Experimental results

Experiments find that Be (hexagonal, 298 K) has an elastic constant C66 of 133 GPa.

Experiments find that LiGaO2 (orthorhombic, point group mm2) has an elastic constant C66 of 69 GPa.

Experiment gives Hf (P63/mmc, hcp, contains 4.1 mass% Zr, 298 K) an elastic constant C66 of 52 GPa.

Experiment gives Sr4KLiNb10O30 (293 K) an elastic constant C66 of 67 GPa.

Experiment gives Zn (P63/mmc, hcp, from (c11-c12)/2) an elastic constant C66 of 67 GPa.

Experiments find that Mg1.82Fe0.18SiO4 (olivine, 298 K) has an elastic constant C66 of 78 GPa.

Experiments find that PbMoO4 (wulfenite, 298 K) has an elastic constant C66 of 34 GPa.

Experiment gives BaSO4 (barytes) an elastic constant C66 of 28 GPa.

Experiments find that Fe2SiO4 (550 K) has an elastic constant C66 of 53 GPa.

Experiment gives GaN (P63mc, α, wurtzite, obtained as (C11-C12)/2, 300 K) an elastic constant C66 of 116 GPa.

Experiment gives LiTaO3 an elastic constant C66 of 93 GPa.

Experiment gives Bi (301 K) an elastic constant C66 of 19 GPa.

Experiment gives Tl (hexagonal, 298 K) an elastic constant C66 of 2.7 GPa.

Experiments find that AlN (film, sputtered c-axis-oriented polycrystalline film) has an elastic constant C66 of 119 GPa.

Experiment gives U (α, 293 K) an elastic constant C66 of 74 GPa.

Experiments find that K2.89Li1.55Nb5.11O15 (tetragonal, constant electric field) has an elastic constant C66 of 70 GPa.

Experiments find that Mg2SiO4 (forsterite) has an elastic constant C66 of 81 GPa.

Experiments find that CdSe (constant electric field, 298 K) has an elastic constant C66 of 14 GPa.

Experiment gives KNbO3 (orthorhombic perovskite, polar axis c, 295 K) an elastic constant C66 of 96 GPa.

Experiments find that NH4LiSO4 (II, 305.15 K) has an elastic constant C66 of 16 GPa.

Experiments find that Bi2Mn4O10 (mullite-type, 298 K) has an elastic constant C66 of 58 GPa.

Experiment gives H2O (ice) an elastic constant C66 of 3.6 GPa.

Experiments find that H2O (hexagonal ice, from (c11-c12)/2) has an elastic constant C66 of 3.4 GPa.

Experiments find that NH4H2AsO4 (tetragonal, 298 K) has an elastic constant C66 of 6.4 GPa.